Measurements on NH4Cl (solid, sublimes at 1 atm) yield a melting point of 793 K. By experiment, one obtains for Mn2P2O7 a melting point of 1470 K. Measurements on EuMg2 (P63/mmc, C14 Laves) yield a melting point of 992 K. Measurements on CoO yield a melting point of 2030 K. By experiment, one obtains for CeO2 a melting point of 2900 K. By experiment, one obtains for ThC2 (solidus temperature) a melting point of 2880 K. Measurements on NH4NO3 (I) yield a melting point of 443 K. Measurements on Os (hcp) yield a melting point of 3300 K. By experiment, one obtains for Na2TiO3 (SOL-B) a melting point of 1300 K. Measurements on Ne (solid) yield a melting point of 25 K. By experiment, one obtains for CdCsP3O9 (orthorhombic MgNH4P3O9 type, congruent) a melting point of 996 K. By experiment, one obtains for CeBr3 (Y(OH)3 type) a melting point of 1000 K. By experiment, one obtains for KHSO4 a melting point of 481 K. By experiment, one obtains for Co (γ) a melting point of 1770 K. Measurements on Au (99.9% Au) yield a melting point of 1340 K. Measurements on CuInSe2 (chalcopyrite) yield a melting point of 1260 K. By experiment, one obtains for Ni3Sn a melting point of 1450 K. Measurements on S6(NH)2 (1,3-isomer) yield a melting point of 403 K. Measurements on Ir (fcc) yield a melting point of 2750 K. Measurements on Ag (fcc) yield a melting point of 1230 K. By experiment, one obtains for RbMgCl3 a melting point of 825 K. Measurements on OsF5 yield a melting point of 343 K. Measurements on Cs2WO4 yield a melting point of 1220 K. Measurements on CoSb3 yield a melting point of 1120 K.